Reported measurements

Experiment gives Ar (Fm-3m, fcc, low-temperature limit, calorimetric) a Debye temperature of 92 K.
Experiments find that Nb0.1Mo0.9 (Im-3m, bcc, calorimetric) has a Debye temperature of 487 K.